- HBO2 (ceramic, HBO2-II, 94.7% dense, cold sintered, microwave frequency): static permittivity (measured) 4.21
- Ge (Fd-3m, diamond, clamped, 298 K): static permittivity (measured) 16
- NaI: static permittivity (measured) 7.26
- Ba10Co0.25Ta7.9O30 (ceramic, microwave frequency): static permittivity (measured) 29.7
- NH4H2PO4 (clamped, along a): static permittivity (measured) 56
- Ga2O3 (C2/m, β, perpendicular to (001), along c*, 298 K): static permittivity (measured) 12.4
- Al2O3 (R-3c, sapphire, at 1 THz, along c): static permittivity (measured) 11.66
- SiO2 (amorphous, fused silica, approximate, microwave substrate): static permittivity (measured) 3.8
- HfO2 (gate dielectric material): static permittivity (measured) 22
- CoGa2O4 (Fd-3m, spinel): static permittivity (measured) 9.2
- (Na0.52K0.45)Li0.04Ta0.2Nb0.8O3 (ceramic, poled ceramic, near orthorhombic-tetragonal transition, 298 K): static permittivity (measured) 750
- SiO2 (amorphous, fused quartz, at 1 MHz, 298 K): static permittivity (measured) 4